By experiment, one obtains for KH2PO4 (153 K) a piezoelectric coefficient e36 of 0.69 C/m².